LiNbO3 (at 633 nm, r222 (r22), clamped, absolute value, congruent doped with 0.5 mol% In, 298 K) | experimental | Pockels coefficient 4.5 pm/V
LiTaO3 (r22) | experimental | Pockels coefficient -0.2 pm/V